Researchers measured Ce2S3 (cubic, theoretical density) and found that its density is 5.19 g/cm³. Researchers measured Gd3Sc2Ga3O12 (garnet) and found that its density is 6.46 g/cm³.